composition & method & band gap [eV] \\
\hline
C (Fd-3m, diamond, 298 K) & experiment & 5.48 \\
KTaO3 (Pm-3m, cubic perovskite) & experiment & 3.5 \\